Laboratory data

composition, source, bond length [Å]
"Ca4GdO(BO3)3 (Cm, shortest, Gd-O(1), for Gd-O)", measured, 2.243
"Mg2Al4Si5O18 (Cccm, cordierite, mean over T2-1 tetrahedral site, for Si-O)", measured, 1.614
Au (for Au-Au), measured, 2.88
"CaCu3Mn4O12 (Im-3, cubic perovskite-like, for Cu-O)", measured, 1.94
"KY(WO4)2 (mean of 12 K-O, for K-O)", measured, 3
"CaBe2P2O8 (P21/c, hurlbutite, Be2-O4, for Be-O)", measured, 1.58
"La0.67Ba0.22Sr0.11Mn0.9Fe0.1O3 (Pnma, powder, orthorhombic perovskite, shortest of three distances, mixed Mn/Fe site, for Mn-O, 298 K)", measured, 1.85
"CrAs (MnP type, for Cr-As)", measured, 2.51